Table 6. Band gap of some solids
Material	Eg (eV)
K₃Ta₂AsS₁₁	2.21
RhAsSb	0.4